Task: give the experimental result for Fe0.8Si2 (α, component in mechanically alloyed powder, for Fe, 300 K).
Answer: quadrupole splitting 0.58 mm/s

Q: What quadrupole splitting has been measured for Y0.9995Gd0.0005Ba2(Cu0.99Fe0.01)3O6.02 (powder, species A, Fe at Cu(1) site, for Fe, 298 K)?
A: 1.84 mm/s.

Q: What quadrupole splitting has been measured for Mg2.2Fe2.3Mn0.1Si2.9Al2.4(OH)7.9O10 (chlorite, octahedral Fe2+, area fraction 0.70, for Fe, 298 K)?
A: 2.67 mm/s.

Task: give the experimental result for Fe2Ta (P63/mmc, C14, for Fe, 298 K).
Answer: quadrupole splitting 0.29 mm/s

Task: give the experimental result for Fe(BF4)2(H2O)6 (deuterated, for Fe, 100 K).
Answer: quadrupole splitting 3.46 mm/s

Task: give the experimental result for Sr0.95Ca0.05Fe0.5Co0.5O2.67 (cubic perovskite, doublet B of three-doublet fit, for Fe, 298 K).
Answer: quadrupole splitting 0.65 mm/s

Q: What quadrupole splitting has been measured for YBa2Cu2.95Fe0.05O7 (component D-4 (Cu1 site); oxygen-loaded at 723 K, oxygen content 7-x, for Fe, 298 K)?
A: 1.6 mm/s.

Q: What quadrupole splitting has been measured for FeTe2 (Pnnm, marcasite, for Fe, 298 K)?
A: 0.48 mm/s.